Measured properties

According to lab measurements, Cd3(SO4)3(H2O)8 (at 589 nm, monoclinic, single value listed) has a refractive index of 1.565.
In the laboratory, MgSiO3 (at 589 nm, enstatite, least principal value) shows a refractive index of 1.64.
In the laboratory, Na3ScF6 (at 589 nm, β, along c) shows a refractive index of 1.374.
In the laboratory, Ca2Al2V(SiO4)(Si2O7)O(OH) (P21/m, at 589 nm, mukhinite, greatest principal value) shows a refractive index of 1.755.
In the laboratory, As2S3 (P21/c, at 589 nm, orpiment, least principal value) shows a refractive index of 2.4.
In the laboratory, Na2SO4(H2O)10 (at 589.3 nm, mirabilite) shows a refractive index of 1.398.
In the laboratory, LiNbO3 (at 632.8 nm, along c) shows a refractive index of 2.21.
According to lab measurements, ZrSiO4 (at 589 nm, zircon, high-type zircon, in the basal plane) has a refractive index of 1.925.
According to lab measurements, SiO2 (at 589 nm, low tridymite (α), orthorhombic, middle principal value) has a refractive index of 1.479.
According to lab measurements, LiTbF4 (at 633 nm, 300 K) has a refractive index of 1.473.
In the laboratory, NaH2PO4(H2O)2 (at 535 nm, least principal value) shows a refractive index of 1.4423.
In the laboratory, InP (F-43m, at 619.9 nm, zincblende) shows a refractive index of 3.549.
According to lab measurements, NaPO3 (at 589 nm, soluble form, single index listed) has a refractive index of 1.478.
According to lab measurements, Ca4Al2SO4(OH)12(H2O)6 (at 589 nm, along c) has a refractive index of 1.499.
In the laboratory, FeWO4 (at 671 nm, ferberite, monoclinic, middle principal value) shows a refractive index of 2.4.
According to lab measurements, C (Fd-3m, at 226.5 nm, diamond) has a refractive index of 2.7151.
In the laboratory, LiNbO3 (wavelength within 546-633 nm, in the basal plane) shows a refractive index of 2.286.
According to lab measurements, K0.02Na0.6Ca0.38Al1.38Si2.62O8 (at 589 nm, plagioclase, natural, unheated, greatest principal value) has a refractive index of 1.5531.
According to lab measurements, Al2SiO5 (at 589 nm, kyanite, natural gem, least principal value) has a refractive index of 1.715.
According to lab measurements, NaBr (n_infinity, electronic long-wavelength limit) has a refractive index of 1.615.
According to lab measurements, CaTiSiO5 (titanite, green light, least principal value) has a refractive index of 1.928.
In the laboratory, SiO2 (at 550 nm, α-quartz, in the basal plane) shows a refractive index of 1.546.
In the laboratory, TeO2 (at 589 nm, along c) shows a refractive index of 2.43.
In the laboratory, MgF2 (polycrystal, at 4253 nm) shows a refractive index of 1.3489.
According to lab measurements, Fe2O3 (R-3c, at 589 nm, hematite, along c, 298 K) has a refractive index of 2.94.
In the laboratory, Sb (at 1000 nm, thin-film databook value) shows a refractive index of 3.4.
In the laboratory, CuIO3(OH) (Pnma, at 589 nm, salesite, least principal value) shows a refractive index of 1.786.
In the laboratory, LaF3 (at 404.65 nm, hexagonal, along c) shows a refractive index of 1.6118.
In the laboratory, FeCO3 (at 589 nm, siderite, along c) shows a refractive index of 1.635.
In the laboratory, CaTiO3 (at 589 nm, perovskite, orthorhombic, single listed index) shows a refractive index of 2.38.
According to lab measurements, Pb5(AsO4)3Cl (P63/m, at 589 nm, mimetite, apatite type, along c) has a refractive index of 2.13.
In the laboratory, TiO2 (I41/amd, anatase, visible) shows a refractive index of 2.49.